formula & method & piezoelectric coefficient d31 [pC/N] \\
\hline
Pb(Zn0.3333Nb0.6667)0.92Ti0.08O3 ([001]C-poled) & experiment & -1455 \\
ZnO (hexagonal 6mm) & experiment & -5.43 \\
(Pb0.855Nd0.11)(Ti0.94Mn0.02In0.04)O3 (ceramic, perovskite, poled, 298 K) & experiment & -6.4 \\
BaTiO3 (ceramic, poled) & experiment & -78 \\
K0.5Na0.5NbO3 (ceramic) & experiment & -49 \\
Na0.5K0.5NbO3 (ceramic, orthorhombic perovskite, hot pressed, poled) & experiment & -49 \\
PbLi0.015Mg0.0198Nb0.0852Zr0.44Ti0.44O3 (ceramic, 0.7 wt% MnO2 added, poled, density 7.86 g/cm3, MnO2 pre-ground) & experiment & -69 \\
LiTaO3 (trigonal 3m) & experiment & -2 \\
Pb(Mg0.2167Nb0.4333Ti0.35)O3 (ceramic, perovskite, poled ceramic, 298 K) & experiment & -133 \\
Pb(Ti0.48Zr0.52)O3 (ceramic, poled) & experiment & -93.5 \\
BaTiO3 (ceramic, magnitude, sign not given; conventionally sintered 1400 C, grain size 26 um, 5.78 g/cm3) & experiment & 99 \\
BaTiO3 (P4mm, tetragonal, [111]-poled engineered domains, 15 um domain size, along [111]) & experiment & -112.5 \\